Values from experiment

compound	quadrupole splitting (lab-measured) [mm/s]
SbF3 (powder, given as e2qQ, for Sb, 78 K)	20
Fe(PO2F2)3 (for Fe, 300 K)	0.35
MgFeSiO4 (Pnma, powder, olivine, Fe2+ at M1, annealed at 800 C, for Fe, 573 K)	2.2
Fe0.6Mg0.4 (amorphous, film, as-prepared by coevaporation, mean composition, for Fe, 293 K)	0.52
Fe2O3 (R-3c, hematite, for Fe, 4.2 K)	0.4
Cu0.5Co0.5Fe1.99La0.01O4 (Fd-3m, powder, spinel, A site, magnetic sextet, for Fe, 298 K)	0.03
Cu5FeS4 (bornite, for Fe, 77 K)	0.25
FeAsS (arsenopyrite, main Fe site with 3S3As ligands, natural mineral, multi-doublet fit, for Fe)	1.1
Fe1.05Te (Fe1 site, magnetically ordered state, from sextet fit, for Fe, 4.2 K)	0.25
Li1.10FeS2 (powder, Fe site 1-2, for Fe)	1.2
Fe(ClO4)2(NH3)6 (for Fe, 100 K)	0.95
KOsO3N (189Os 69.6 keV transition, given as e2qQ/4 of the 3/2 ground state, for Os)	0.83
Se0.98Te0.02 (amorphous, Te in mixed rings, for Te)	13
Te (for Te)	7.6
Mg0.914Fe0.076Al1.999O4 (Fd-3m, spinel, Fe2+, smaller-splitting doublet; quenched from 1000 C, for Fe, 160 K)	1.8
Ru(NH3)5(N2)Cl2 (for Ru, 4.2 K)	0.24
Fe3C (cementite, site Fe_S, above Curie temperature, for Fe)	0.58
Cu0.9Zn0.1Fe2O4 (powder, tetragonal spinel, B site, magnetic sextet, for Fe, 298 K)	0.15
Zr0.40Cu0.525Fe0.075 (amorphous, for Fe)	0.54
ZnFe2O4 (Fd-3m, spinel, octahedral B site, for Fe, 78 K)	0.3
FeOOH (akaganeite, first of two doublets, for Fe, 300 K)	0.55
YCo3FeB (2c site, for Fe, 78 K)	1.1
KFe3AlSi3O10(OH)2 (annite, Fe2+ at M2 site, natural sample with some Fe3+, for Fe, 298 K)	2.5
Dy3Fe27.4Cr1.6 (Fe site group 5 of 5, for Fe, 4.2 K)	0.33
BaRuO4(H2O) (half e2qQ of the excited state, for Ru, 4.2 K)	0.44
K4Ru(CN)5NO2(H2O)2 (for Ru, 4.2 K)	0.28
Fe(NH3)6Cl2 (minor doublet component, coexists with single line, for Fe, 80 K)	1.5
FeSi2 (β, first of two Fe sites, for Fe)	0.4
Dy3Fe27.4Cr1.6 (Fe site group 2 of 5, for Fe, 4.2 K)	0.02
KMn0.99Fe0.01F4 (above 10 K, printed sign negative, for Fe)	1.8
Fe10.2N (austenite, Fe site with two nearest N atoms, for Fe)	0.4
Nb2Te2O9 (for Te, 80 K)	6.5